Values from experiment

composition & method & refractive index \\
\hline
Li(N2H5)BeF4 (at 468 nm, least principal value) & experiment & 1.4061 \\